Measurements on ZnTe (F-43m, zincblende) yield a heat capacity of 47 J/(mol K).

Measurements on Ti (hexagonal, 298 K) yield a heat capacity of 25 J/(mol K).

Measurements on InP yield a heat capacity of 46 J/(mol K).

By experiment, one obtains for Th(SO4)2 (298 K) a heat capacity of 173 J/(mol K).